Mn1.152Sb (P63/mmc, NiAs type) was studied experimentally, and its Curie temperature equals 411 K.

(Pd0.75Ag0.25)0.99Fe0.01 (polycrystal) was studied experimentally, and its Curie temperature equals 7.5 K.

YTiO3 was studied experimentally, and its Curie temperature equals 29 K.

As measured, Cr5S6 is found to have a Curie temperature of 305 K.

SmOs4Sb12 was studied experimentally, and its Curie temperature equals 2.6 K.

As measured, RuSr2GdCu2O8 (1212-type) is found to have a Curie temperature of 132 K.

Co2CrGa (Fm-3m, L2_1) was studied experimentally, and its Curie temperature equals 495 K.

As measured, Gd2Co17 is found to have a Curie temperature of 1213 K.

As measured, Tb2CrSbO7 is found to have a Curie temperature of 15 K.

Nd0.67Ba0.33MnO3 (polycrystal) was studied experimentally, and its Curie temperature equals 150 K.

As measured, Sm0.45Pr0.1Sr0.45MnO3 is found to have a Curie temperature of 132 K.

As measured, Fe3GeTe2 (monolayer, approximate) is found to have a Curie temperature of 15 K.

Gd2(Fe0.95Mo0.05)17 (R-3m, polycrystal, rhombohedral Th2Zn17 type, nominal composition, sample 87 wt% this phase) was studied experimentally, and its Curie temperature equals 437 K.

Fe1.67Sn (P63/mmc, B8_2) was studied experimentally, and its Curie temperature equals 553 K.

As measured, Ba2Zn2Fe28O46 is found to have a Curie temperature of 705 K.

DyFe1.6Mn0.4 (Fd-3m, powder, C15 (MgCu2 type)) was studied experimentally, and its Curie temperature equals 488 K.

As measured, Nd0.67Ba0.33Mn0.98Fe0.02O3 (Imma, powder, orthorhombic perovskite, ZFC at 0.05 T) is found to have a Curie temperature of 131 K.

As measured, Sm2S3 (Pnma, α, weak ferromagnetic, upper of two successive transitions) is found to have a Curie temperature of 3.8 K.

As measured, Ce2.872S4 (broad specific heat maximum) is found to have a Curie temperature of 5.9 K.

As measured, EuO (doped with 3.4 at.% Gd) is found to have a Curie temperature of 135 K.

CdCr2Se4 (spinel) was studied experimentally, and its Curie temperature equals 130 K.

SmFe10V2 was studied experimentally, and its Curie temperature equals 610 K.

As measured, Co (hcp transforms to fcc on heating) is found to have a Curie temperature of 1390 K.

Fe72Al5Ga2P11C6B4 (amorphous) was studied experimentally, and its Curie temperature equals 605 K.